compound	Young's modulus (experimental) [GPa]
C (film, diamond, polycrystalline CVD coating on SiC fibre core, core modulus taken as 370 GPa)	877
Ge	132
Fe0.65Ni0.35 (magnetically saturated, H = 57.1 kA/m, 298 K)	153
TiO2 (film, deposited at 1e-3 mbar O2)	188.8